- Cr5B3 (tetragonal): melting point (measured) 2172 K
- GaP: melting point (measured) 1750 K
- Pd: melting point (measured) 1830 K
- PH3 (cubic): melting point (measured) 139.4 K
- OsO4: melting point (measured) 314 K
- Na2B6O10 (incongruent): melting point (measured) 1039 K
- CdSe (P63mc, wurtzite): melting point (measured) 1514 K
- MoO3 (MoO3 type): melting point (measured) 1074 K
- Cd (A3): melting point (measured) 594 K
- AgGaS2: melting point (measured) 1269 K
- Mo: melting point (measured) 2880 K
- Ar (cubic): melting point (measured) 83.8 K
- PbCl4: melting point (measured) 258 K
- CuAlS2: melting point (measured) 1570 K
- SF5Cl: melting point (measured) 209 K
- AgNO3: melting point (measured) 484 K
- Bi2O3: melting point (measured) 1097 K
- Pb (bulk): melting point (measured) 601 K
- FeO (wüstite): melting point (measured) 1643 K
- La2SiO5 (monoclinic): melting point (measured) 2200 K
- In (triple point): melting point (measured) 429.74 K
- S (β, monoclinic): melting point (measured) 392.2 K
- U (cubic): melting point (measured) 1408 K
- AgGaTe2: melting point (measured) 978 K